{"formula": "GeTe (750 K)", "source": "experimental", "thermal conductivity [W/(m K)]": 3.2}
{"formula": "CrB2", "source": "experimental", "thermal conductivity [W/(m K)]": 22.2}
{"formula": "Al", "source": "experimental", "thermal conductivity [W/(m K)]": 235.2}
{"formula": "Fe0.592Ni0.408 (323 K)", "source": "experimental", "thermal conductivity [W/(m K)]": 13.8}
{"formula": "BeO (500 K)", "source": "experimental", "thermal conductivity [W/(m K)]": 160}
{"formula": "Ir (173 K)", "source": "experimental", "thermal conductivity [W/(m K)]": 156}
{"formula": "MgAl2O4 (Fd-3m, ceramic, spinel, 1273 K)", "source": "experimental", "thermal conductivity [W/(m K)]": 5.8}
{"formula": "B4C (ceramic, dense, 293 K)", "source": "experimental", "thermal conductivity [W/(m K)]": 28}
{"formula": "Al2SiO5 (sillimanite, natural, 298 K)", "source": "experimental", "thermal conductivity [W/(m K)]": 9.08}
{"formula": "Ca5(PO4)3F (hexagonal)", "source": "experimental", "thermal conductivity [W/(m K)]": 2.4}
{"formula": "K (bcc, 298 K)", "source": "experimental", "thermal conductivity [W/(m K)]": 100}
{"formula": "SiO2 (P3221, polycrystal, quartz, randomly oriented crystals in good thermal contact)", "source": "experimental", "thermal conductivity [W/(m K)]": 8.65}
{"formula": "TaBe12 (polycrystal, 1366 K)", "source": "experimental", "thermal conductivity [W/(m K)]": 33.7}
{"formula": "Cu2GeS3 (polycrystal, 298 K)", "source": "experimental", "thermal conductivity [W/(m K)]": 0.77}
{"formula": "NiO (ceramic, sintered, 0% porosity, 1700 K)", "source": "experimental", "thermal conductivity [W/(m K)]": 5}
{"formula": "NiO (nonporous, 1073 K)", "source": "experimental", "thermal conductivity [W/(m K)]": 4.605}
{"formula": "ZrB2 (ceramic, hot pressed, 97% dense, grain size 22 um, 298 K)", "source": "experimental", "thermal conductivity [W/(m K)]": 93}
{"formula": "ThB4 (approximate value, 293 K)", "source": "experimental", "thermal conductivity [W/(m K)]": 25.1}
{"formula": "Zr (298 K)", "source": "experimental", "thermal conductivity [W/(m K)]": 22.75}
{"formula": "SiC (ceramic, commercial, high density, 298 K)", "source": "experimental", "thermal conductivity [W/(m K)]": 125.6}
{"formula": "U (reactor grade purity, 373 K)", "source": "experimental", "thermal conductivity [W/(m K)]": 27.9}
{"formula": "Tl (173 K)", "source": "experimental", "thermal conductivity [W/(m K)]": 51}
{"formula": "VC", "source": "experimental", "thermal conductivity [W/(m K)]": 38.9}
{"formula": "Si3N4 (ceramic, commercial roll ceramic, FCT FSN 10, 298 K)", "source": "experimental", "thermal conductivity [W/(m K)]": 30}
{"formula": "Zn4Sb3 (β, lattice part, approximate, above 500 K)", "source": "experimental", "thermal conductivity [W/(m K)]": 0.3}
{"formula": "Al2O3 (sapphire, in the basal plane)", "source": "experimental", "thermal conductivity [W/(m K)]": 30.3}
{"formula": "W (173 K)", "source": "experimental", "thermal conductivity [W/(m K)]": 207.2}
{"formula": "KGd(WO4)2 (Yb-doped, along a, 373 K)", "source": "experimental", "thermal conductivity [W/(m K)]": 2.6}
{"formula": "Pu (γ, 548 K)", "source": "experimental", "thermal conductivity [W/(m K)]": 10.46}
{"formula": "Ca0.91Fe4Sb12 (filled skutterudite, average over 300-800 K, 300 to 800 K)", "source": "experimental", "thermal conductivity [W/(m K)]": 4.3}
{"formula": "Gd (along c, 298 K)", "source": "experimental", "thermal conductivity [W/(m K)]": 10.7}
{"formula": "Y3Al5O12 (garnet, Cr-doped laser crystal)", "source": "experimental", "thermal conductivity [W/(m K)]": 13}